formula, source, unit cell
"Na3.40Ca2.60AlSb4 (hexagonal, 200 K)", lab-measured, "a = 10.012 Å, c = 7.604 Å"
H0.10WO3 (orthorhombic), lab-measured, "a = 7.25 Å, b = 7.5 Å, c = 3.84 Å"
"LaNi5H6 (P6/mmm, CaCu5 type)", lab-measured, "a = 5.382 Å, c = 4.252 Å"
"CeOFeAs (P4/nmm, undoped, 298 K)", lab-measured, "a = 3.996 Å, c = 8.648 Å"
"CsCrCl3 (hexagonal, CsNiCl3 type)", lab-measured, "a = 7.249 Å, c = 6.228 Å"
"Na0.85Ba0.15Ni0.075Nb0.925O3 (ceramic, orthorhombic perovskite, Amm2, nominal composition, 298 K)", lab-measured, "a = 3.953 Å, b = 5.579 Å, c = 5.582 Å"
"Mg2Lu (P63/mmc, MgZn2 type)", lab-measured, "a = 5.96 Å, c = 9.71 Å"
Ca2Co(AsO4)2(H2O)2 (roselite), lab-measured, "a = 5.801 Å, c = 5.617 Å"